{"formula": "Ta (273 K)", "source": "measured", "thermal conductivity [W/(m K)]": 57}
{"formula": "Pu0.973Ga0.027 (δ, 473 K)", "source": "measured", "thermal conductivity [W/(m K)]": 11.81}
{"formula": "Pb0.96Sn0.04S (lattice part, n-type, 1% Sb-doped, 923 K)", "source": "measured", "thermal conductivity [W/(m K)]": 0.72}
{"formula": "Ag (298 K)", "source": "measured", "thermal conductivity [W/(m K)]": 462}
{"formula": "LiLuF4 (along c, 202 K)", "source": "measured", "thermal conductivity [W/(m K)]": 10.6}
{"formula": "Cr (highest-purity specimen, 600 K)", "source": "measured", "thermal conductivity [W/(m K)]": 81}
{"formula": "TiC (engineering material, density 4.5 g/cm3)", "source": "measured", "thermal conductivity [W/(m K)]": 29}
{"formula": "Al (288 K)", "source": "measured", "thermal conductivity [W/(m K)]": 215.1}
{"formula": "H2O (P63/mmc, ice Ih, 253.15 K)", "source": "measured", "thermal conductivity [W/(m K)]": 2.45}
{"formula": "ZrO2 (1273 K)", "source": "measured", "thermal conductivity [W/(m K)]": 2.2}
{"formula": "MgO (ceramic, 1273 K)", "source": "measured", "thermal conductivity [W/(m K)]": 6.7}
{"formula": "InP (298 K)", "source": "measured", "thermal conductivity [W/(m K)]": 66.9}
{"formula": "Ag (solid at the melting point)", "source": "measured", "thermal conductivity [W/(m K)]": 362}
{"formula": "B4C (ceramic, 3% porosity, 1200 K)", "source": "measured", "thermal conductivity [W/(m K)]": 12.5}
{"formula": "(SnS)1.2(TiS2)2 (lattice part, in the basal plane, 670 K)", "source": "measured", "thermal conductivity [W/(m K)]": 0.9}
{"formula": "C (diamond, type IIb, 293 K)", "source": "measured", "thermal conductivity [W/(m K)]": 1350}